Laboratory data

compound, source, formation enthalpy [kcal/mol]
Na3AlF6 (298 K), measured, -758
"Na2B4O7 (amorphous, 298 K)", measured, -781.8